NiCr2O4 (spinel) by measurement -> saturation moment per atom 0.046 μB
GdCo9Fe3B6 (R-3m, at 10 T, 17 K) by measurement -> saturation moment per atom 0.047 μB
Co (bulk value) by measurement -> saturation moment per atom 1.7 μB
Gd2Co14BH3.1 (at 2 T, 4.2 K) by measurement -> saturation moment per atom 0.31 μB
Fe0.67Co0.33Si by measurement -> saturation moment per atom 0.11 μB
NiFeAlO4 (Fd-3m, spinel, quenched, at absolute zero) by measurement -> saturation moment per atom 0.06 μB
Ni (derived from saturation magnetization and unit-cell volume) by measurement -> saturation moment per atom 0.57 μB
Co20Al3B6 (Fm-3m, tau (Cr23C6 type), per Co atom, extrapolated to 0 K and infinite field) by measurement -> saturation moment per atom 0.46 μB